Values from experiment

| formula | formation enthalpy [kJ/mol], lab-measured |
|---|---|
| HfO0.199 (298 K) | -115.14 |
| H3AsO4 (298 K) | -900.4 |
| Pt3O4 (298 K) | -164 |
| Ba0.065Sr0.175Ca0.585K0.132Na0.383Al2.165Si6.835O18(H2O)6 (heulandite, 298 K) | -10622 |
| Na2K (P63/mmc, C14 (MgZn2 type)) | -1.82 |
| USi (orthorhombic) | -80.3 |
| KAlSi3O8 (K-feldspar) | -3971 |
| CdBr2(H2O)4 (298.15 K) | -1492.6 |
| CaH2 (Pnma, orthorhombic) | -186 |
| MnCl2(NH3) | -602 |
| Ti3O5 (298 K) | -2500 |
| PtS (cooperite) | -81.6 |